When Zn4(PO4)2(OH)2(H2O)3 (spencerite) is measured, the density is 3.24 g/cm³.
When SiO2 (amorphous, permanently compacted above 100 kbar) is measured, the density is 2.61 g/cm³.
Researchers measured AgI (298 K) and found that its density is 5.7 g/cm³.
Researchers measured LaSi2 (I41/amd, tetragonal, ThSi2 type) and found that its density is 5 g/cm³.
Researchers measured Sr2ZnSn2OS6 (tetragonal, calculated from X-ray cell) and found that its density is 3.856 g/cm³.
When Ag3AsS3 is measured, the density is 5.57 g/cm³.
When TiCl3 (298 K) is measured, the density is 2.66 g/cm³.
Researchers measured Ca2B5SiO9(OH)5 (polycrystal, howlite, massive natural mineral) and found that its density is 2.58 g/cm³.
When BaHgSnS4 (orthorhombic, directly measured density) is measured, the density is 4.96 g/cm³.
Researchers measured SiC (α, hexagonal) and found that its density is 3.21 g/cm³.
When Fe0.51Ni0.49 (composition converted from 50 wt% Ni) is measured, the density is 8.3 g/cm³.
Researchers measured Np (orthorhombic (α)) and found that its density is 20.46 g/cm³.
Researchers measured CuAlGeS4 (tetragonal, calculated from lattice parameters) and found that its density is 3.4 g/cm³.
When H2O (ice Ic, cubic) is measured, the density is 0.94 g/cm³.
Researchers measured Sb2S3 (stibnite, specific gravity) and found that its density is 4.6 g/cm³.
When ReB2 (hexagonal, theoretical density) is measured, the density is 12.68 g/cm³.